Q: What isomer shift has been measured for Pd (dilute 57Co(57Fe) impurity in the bulk lattice; shift of K4Fe(CN)6 absorber relative to this source matrix, for Fe)?
A: -0.22 mm/s.

Task: give the experimental result for SnSO4 (relative to BaSnO3 source, for Sn).
Answer: isomer shift 4.3 mm/s

Q: What isomer shift has been measured for Fe3Ge (P63/mmc, hexagonal D0_19 (ε), relative to 57Fe in stainless steel, for Fe, 77 K)?
A: 0.45 mm/s.

Task: give the experimental result for SnS2 (P-3m1, CdI2 type, relative to SnO2, for Sn, 295 K).
Answer: isomer shift 1.2 mm/s

Q: What isomer shift has been measured for Fe3O4 (film, magnetite, against alpha-Fe, lower-field sextet, sample C1, for Fe, 298 K)?
A: 0.62 mm/s.

Task: give the experimental result for Sn3(Fe(CN)6)4 (relative to iron metal, for Fe, 300 K).
Answer: isomer shift -0.097 mm/s

Q: What isomer shift has been measured for Fe (dilute Au impurity in host (197Pt-doped), relative to Au metal, for Au, 4.2 K)?
A: 5.4 mm/s.

Q: What isomer shift has been measured for Be3Al2Si6O18 (P6/mcc, powder, beryl (emerald), against alpha-Fe; dilute Fe3+ impurity at Be site, natural Goiás emerald, for Fe, 298 K)?
A: 0.23 mm/s.

Q: What isomer shift has been measured for Ru (dilute 181Ta impurity in host metal (181W source), relative to Ta metal absorber, for Ta, 298 K)?
A: -28 mm/s.

Q: What isomer shift has been measured for Co0.5Zn0.5Fe2O4 (Fd-3m, spinel, against metallic iron, tetrahedral A site, for Fe, 298 K)?
A: 0.16 mm/s.

Task: give the experimental result for GdAl3 (154Gd 123 keV resonance, relative to EuF3, for Gd, 4.2 K).
Answer: isomer shift 0.3 mm/s

Q: What isomer shift has been measured for SnCl2 (relative to grey Sn, for Sn)?
A: 2.1 mm/s.

Q: What isomer shift has been measured for SnTe (Fm-3m, NaCl type, relative to BaSnO3, for Sn, 300 K)?
A: 3.5 mm/s.

Q: What isomer shift has been measured for Cs (relative to BaAl4, corrected for zero-point motion, for Cs, 4.2 K)?
A: -0.16 mm/s.

Task: give the experimental result for ZnFe2O4 (Fd-3m, ceramic, franklinite (spinel), relative to alpha-Fe; precipitates in sintered ZnO, 7% Fe, for Fe, 298 K).
Answer: isomer shift 0.41 mm/s

Q: What isomer shift has been measured for Fe79P7B14 (amorphous, average, relative to pure iron, for Fe, 298 K)?
A: 0.12 mm/s.

Task: give the experimental result for SnBr4 (relative to SnO2, for Sn, 80 K).
Answer: isomer shift 1.1 mm/s

Task: give the experimental result for CuSnF6 (relative to β-Sn, for Sn).
Answer: isomer shift -3 mm/s

Task: give the experimental result for Fe (γ, relative to bcc alpha-Fe, for Fe).
Answer: isomer shift -0.1 mm/s

Q: What isomer shift has been measured for CaTe (against 125I/Cu, for Te, 78 K)?
A: -0.14 mm/s.

Task: give the experimental result for YbSn3 (relative to YbAl2, for Yb, 4.2 K).
Answer: isomer shift -0.08 mm/s

Q: What isomer shift has been measured for FeOOH (akaganeite, relative to Fe metal; doublet with splitting 0.95 mm/s, for Fe, 300 K)?
A: 0.38 mm/s.

Q: What isomer shift has been measured for FeOOH (Pnma, goethite, relative to stainless steel, for Fe, 300 K)?
A: 0.5 mm/s.

Q: What isomer shift has been measured for Ti0.24Fe2.76O4 (Fd-3m, spinel, relative to iron metal; A site Fe3+, for Fe, 298 K)?
A: 0.29 mm/s.

Q: What isomer shift has been measured for FeF2 (relative to iron foil, high-spin Fe(II), for Fe)?
A: 1.5 mm/s.

Task: give the experimental result for Fe4N (face-centred B site, relative to iron metal, for Fe, 298 K).
Answer: isomer shift 0.28 mm/s

Q: What isomer shift has been measured for YCo2Fe2B (2c site, relative to alpha-Fe, for Fe, 78 K)?
A: -0.013 mm/s.

Q: What isomer shift has been measured for Fe(OH)2 (vs alpha-Fe, for Fe, 298 K)?
A: 1.2 mm/s.

Q: What isomer shift has been measured for KI (129I, relative to ZnTe source, for I, 80 K)?
A: -0.51 mm/s.

Q: What isomer shift has been measured for GdFe(CN)6(H2O)4 (relative to 155Eu/154SmPd3 source at 12 K, for Gd, 12 K)?
A: 0.61 mm/s.

Task: give the experimental result for Fe2O3 (relative to iron metal at 290 K, for Fe, 77 K).
Answer: isomer shift 0.5 mm/s

Q: What isomer shift has been measured for SnO (relative to BaSnO3, for Sn, 296 K)?
A: 2.6 mm/s.